Laboratory data

By experiment, one obtains for MnS (α, cF8) a unit cell of a = 5.22 Å.

Measurements on Ba4.5Ca4.5Al9Si12O42(SO4)2(OH)5 (P6/mmm, wenkite) yield a unit cell of a = 13.528 Å, c = 7.471 Å.